{"formula": "Ta (tunnelling)", "source": "experimental", "electron–phonon coupling constant": 0.7}
{"formula": "SnMo6S8 (Chevrel phase, from Tc with assumed 12 meV phonon energy, McMillan)", "source": "experimental", "electron–phonon coupling constant": 1.1}
{"formula": "Ta (empirical, from tunnelling and Tc data)", "source": "experimental", "electron–phonon coupling constant": 0.7}
{"formula": "Nb3Ge (Pm-3n, A15, approximate value, McMillan)", "source": "experimental", "electron–phonon coupling constant": 1.7}